composition, source, melting point [°C]
Li2BeF4 (rhombohedral), measured, 470
"Be3Al2Si6O18 (P6/mcc, beryl)", measured, 1410
"Ag2S (α, cubic)", measured, 845
Tl2CO3, measured, 272